composition, source, Debye temperature [K]
"Si (low-temperature limit, calorimetric)", measured, 640